Laboratory data

- Al2O3 (hexagonal, typical literature value): Knoop hardness (measured) 1900 kgf/mm²
- KCl: Knoop hardness (measured) 7 kgf/mm²
- Mo2C (cph (L'_3), 100 g load): Knoop hardness (measured) 1540 kgf/mm²
- Al (polycrystal, 100 g load): Knoop hardness (measured) 19 kgf/mm²
- ZrO2: Knoop hardness (measured) 1250 kgf/mm²
- Mo2C ((0001) face, 100 g load, long diagonal parallel to a1, as-grown, 298 K): Knoop hardness (measured) 1540 kgf/mm²
- BN (cubic, approximate): Knoop hardness (measured) 5000 kgf/mm²
- ZnSe: Knoop hardness (measured) 138 kgf/mm²
- GaSb (zincblende, 300 K): Knoop hardness (measured) 448 kgf/mm²
- AgCl (Fm-3m): Knoop hardness (measured) 9.5 kgf/mm²
- MnSe (Fm-3m, (111) face, α, NaCl type, along [0-11]): Knoop hardness (measured) 57 kgf/mm²